Measured properties

When Pb3SeO5 (plumboselite, orthorhombic, X-ray density) is measured, the density is 7.952 g/cm³. Researchers measured Al9BaFe2 (P6/mmm) and found that its density is 3.64 g/cm³. Researchers measured W (at STP) and found that its density is 19.3 g/cm³. Researchers measured CoTh(NO3)6(H2O)8 (P21/c) and found that its density is 2.49 g/cm³.